Experimental results

UNTe (P4/nmm, PbFCl type) by measurement -> Curie-Weiss temperature 44 K